Experimental results

Experiment gives SiC (P63mc, 6H, indirect; excitonic gap, free-exciton binding energy not added, photoluminescence, 2 to 4 K) a band gap of 3.02 eV.
Experiment gives InAs (9e+16 carriers per cm³, direct, n-type, from emission peak, luminescence peak, 77 K) a band gap of 0.41 eV.
Experiments find that CdTe (F-43m, zinc blende) has a band gap of 1.47 eV.
Experiment gives SiC (α (hexagonal)) a band gap of 3.0 eV.
Experiment gives CdS (direct) a band gap of 2.41 eV.
Experiments find that AlAs (indirect, 300 K) has a band gap of 2.16 eV.
Experiments find that Si (Fd-3m, diamond, indirect, approximate) has a band gap of 1.08 eV.
Experiments find that Sb2Te3 (R-3m, rhombohedral) has a band gap of 0.21 eV.
Experiment gives TiO2 (approximate) a band gap of 3.21 eV.
Experiment gives Sn (α, direct, 0 K) a band gap of 0.0 eV.
Experiment gives Ga0.53Al0.47As (film, indirect, reflectivity, 300 K) a band gap of 1.94 eV.
Experiments find that Cu2O (direct, yellow exciton series limit, exciton absorption spectrum, 4.2 K) has a band gap of 2.17 eV.